Measured properties

- Ca2Fe5Si8O22(OH)2 (ferroactinolite): density (measured) 3.4 g/cm³
- Ni (polycrystal, semi-hard, annealed at 600 C in H2, purity above 98%): density (measured) 8.9 g/cm³
- TiB2 (P6/mmm, AlB2 type, X-ray density): density (measured) 4.5 g/cm³
- Al2SiO5 (sillimanite, mineral specific gravity): density (measured) 3.2 g/cm³
- Mg3(BO3)2 (kotoite): density (measured) 3.1 g/cm³
- MnTiO3 (hexagonal, 298 K): density (measured) 4.5 g/cm³
- NaAl2(AlSi3O10)(OH)2 (C2/c, paragonite-2M1, calculated from X-ray cell): density (measured) 2.9 g/cm³
- H2O (ice VIII, high-pressure phase held at 1 atm, cell described as cubic, 98 K): density (measured) 1.5 g/cm³
- TaB (Cmcm, CrB type): density (measured) 14 g/cm³
- CaF2 (Irtran 3): density (measured) 3.2 g/cm³
- PuOI (P4/nmm, tetragonal, PbFCl type): density (measured) 8.5 g/cm³
- Na (293 K): density (measured) 0.97 g/cm³
- KPO3: density (measured) 2.4 g/cm³
- Fe2(SO4)2O(H2O)7 (P-1, amarantite, measured specific gravity): density (measured) 2.2 g/cm³
- NaAlSi3O8 (P-1, low-albite): density (measured) 2.6 g/cm³
- Fe3Co72P16B6Al3 (amorphous): density (measured) 7.6 g/cm³
- CsI (Tl- or Na-doped): density (measured) 4.5 g/cm³
- K3H(SO4)2 (monoclinic): density (measured) 2.6 g/cm³
- BaMnO4 (298 K): density (measured) 4.8 g/cm³
- Li2Cr2O7(H2O)2 (C2/c, X-ray density): density (measured) 2.3 g/cm³
- Mn2SiO4 (tephroite): density (measured) 4.2 g/cm³
- Pr0.33TaO3 (perovskite, from unit-cell volume): density (measured) 7.7 g/cm³
- MgCaB6O11(H2O)6 (hydroboracite, 293 K): density (measured) 2.2 g/cm³
- Bi (trigonal, 295 K): density (measured) 9.8 g/cm³